{"formula": "FeTiO3 (ilmenite)", "source": "experimental", "density [g/cm³]": 4.5}
{"formula": "Nd2(SO4)3(H2O)8 (monoclinic)", "source": "experimental", "density [g/cm³]": 2.85}
{"formula": "Mg2Ca0.2Fe0.5Al5.3Si4O17.6(OH)2.4 (yoderite)", "source": "experimental", "density [g/cm³]": 3.39}
{"formula": "Cu2GeSe3 (ZnS type, directly measured, not X-ray)", "source": "experimental", "density [g/cm³]": 5.65}
{"formula": "FeNb3S6 (P6322, edgarite)", "source": "experimental", "density [g/cm³]": 4.98}
{"formula": "Fe (whisker)", "source": "experimental", "density [g/cm³]": 7.89}
{"formula": "Au (bulk metal)", "source": "experimental", "density [g/cm³]": 19.3}
{"formula": "Al6Si2O13 (mullite, theoretical (fully dense) density)", "source": "experimental", "density [g/cm³]": 3.17}
{"formula": "Pd5As (monoclinic, calculated from X-ray cell)", "source": "experimental", "density [g/cm³]": 11.37}
{"formula": "Gd3Sc2Al3O12", "source": "experimental", "density [g/cm³]": 5.822}
{"formula": "Np", "source": "experimental", "density [g/cm³]": 20.3}
{"formula": "Eu3TaO6 (Fm-3m, powder, (NH4)3FeF6 type)", "source": "experimental", "density [g/cm³]": 8.45}
{"formula": "CrBr3", "source": "experimental", "density [g/cm³]": 4.6}
{"formula": "CsI (Na- or Tl-activated scintillator)", "source": "experimental", "density [g/cm³]": 4.51}
{"formula": "Ru (P63/mmc, close-packed hexagonal, 298 K)", "source": "experimental", "density [g/cm³]": 12.37}
{"formula": "CdBr2 (hexagonal, 298 K)", "source": "experimental", "density [g/cm³]": 5.19}